Values from experiment

| formula | thermal conductivity [W/(m K)], lab-measured |
|---|---|
| BaY2F8 (C2/m, monoclinic, 300 K) | 3.5 |
| SiO2 (amorphous, bulk) | 1.1 |
| MgAl2O4 (spinel, 341 K) | 10.9 |
| Au (498 K) | 310 |
| Bi0.5Sb1.5Te3 (polycrystal, p-type, spark plasma sintered from ball-milled nanopowder) | 0.8 |
| Ga2Te3 (F-43m, sphalerite, approximate) | 1.4 |
| C (diamond, type 1, 298 K) | 900 |
| CuO (298 K) | 13.5 |